Experimental results

Mo2B (I4/mcm, CuAl2 type, X-ray density) | experimental | density 9.31 g/cm³
Ni0.962W0.038 (polycrystal, 293 K) | experimental | density 9.4 g/cm³
K2SO4 (specific gravity) | experimental | density 2.662 g/cm³
Ag3SbS3 (pyrostilpnite) | experimental | density 5.94 g/cm³